Experimental results

[experimental] Fe2SiO4 (olivine, natural crystal, about 10% Mg for Fe): unit cell = a = 4.82 Å, b = 10.47 Å, c = 6.1 Å
[experimental] Cs4C60 (I4/mmm, bct): unit cell = a = 12.057 Å, c = 11.443 Å
[experimental] CuLuPbS3 (orthorhombic): unit cell = a = 3.889 Å, b = 12.92 Å, c = 10.03 Å
[experimental] MoSe2 (2H): unit cell = a = 3.288 Å
[experimental] MnMoO4 (MnMoO4 II (high-pressure, monoclinic), quenched to ambient conditions): unit cell = c = 4.96 Å
[experimental] NiS2 (Pa-3, pyrite): unit cell = a = 5.69 Å
[experimental] Dy4S3(Si2O7) (tetragonal): unit cell = c = 13.616 Å
[experimental] C (carbyne I): unit cell = a = 8.94 Å, c = 15.36 Å